NaBrO₃ is a wide-gap material. Its gap is 4.85 eV. CuSe₃Br is a semiconductor whose gap is approximately 2.0 eV.